- Nb0.933W0.067 (Im-3m, bcc, 300 K): elastic constant C44 (measured) 31.7 GPa
- Ti0.8619Cr0.1381 (bcc, brine quenched): elastic constant C44 (measured) 44.2 GPa
- BaMgF4 (293 K): elastic constant C44 (measured) 32.1 GPa
- Ta (Im-3m, bcc): elastic constant C44 (measured) 87.36 GPa